{"formula": "K0.8Fe1.6Se2 (blocked AFM order)", "source": "measured", "magnetic order": "antiferromagnetic"}
{"formula": "NdOs4As12 (Im-3, filled skutterudite)", "source": "measured", "magnetic order": "ferromagnetic"}
{"formula": "TbP (NaCl type)", "source": "measured", "magnetic order": "antiferromagnetic"}
{"formula": "URhGe (coexists with superconductivity)", "source": "measured", "magnetic order": "ferromagnetic"}
{"formula": "GdCu5", "source": "measured", "magnetic order": "antiferromagnetic"}
{"formula": "Sr3Cu3(PO4)4", "source": "measured", "magnetic order": "antiferromagnetic"}
{"formula": "HgCr2Se4", "source": "measured", "magnetic order": "ferromagnetic"}
{"formula": "(Fe0.93Mo0.07)0.8B0.1P0.1 (amorphous)", "source": "measured", "magnetic order": "ferromagnetic"}
{"formula": "LaFeO3 (orthorhombic perovskite)", "source": "measured", "magnetic order": "antiferromagnetic"}
{"formula": "FePS3 (Ising-type)", "source": "measured", "magnetic order": "antiferromagnetic"}
{"formula": "MnSe2 (P-3m1, monolayer)", "source": "measured", "magnetic order": "ferromagnetic"}
{"formula": "CeTe2 (tetragonal)", "source": "measured", "magnetic order": "antiferromagnetic"}
{"formula": "Na5Cr3F14 (chiolite)", "source": "measured", "magnetic order": "ferrimagnetic"}
{"formula": "V3Se4", "source": "measured", "magnetic order": "antiferromagnetic"}
{"formula": "ZnFe2O4", "source": "measured", "magnetic order": "antiferromagnetic"}
{"formula": "EuLiH3 (Pm-3m, cubic perovskite)", "source": "measured", "magnetic order": "ferromagnetic"}
{"formula": "Ba6Eu2Al8Si36 (type I clathrate)", "source": "measured", "magnetic order": "ferromagnetic"}
{"formula": "Zn0.94Ni0.03V0.03O (powder, observed at room temperature, 298 K)", "source": "measured", "magnetic order": "ferromagnetic"}
{"formula": "MnF2 (P42/mnm, tetragonal)", "source": "measured", "magnetic order": "antiferromagnetic"}
{"formula": "Cu2MnSb (Heusler)", "source": "measured", "magnetic order": "antiferromagnetic"}
{"formula": "K3C60(NH3) (face-centered orthorhombic)", "source": "measured", "magnetic order": "antiferromagnetic"}
{"formula": "Cu61Mn24Al15 (Heusler alloy)", "source": "measured", "magnetic order": "ferromagnetic"}
{"formula": "Pr3Fe62B14 (Im-3m)", "source": "measured", "magnetic order": "ferromagnetic"}
{"formula": "UMn2Si2", "source": "measured", "magnetic order": "ferromagnetic"}